Laboratory data

- ThO2 (recommended value): melting point (measured) 3370 °C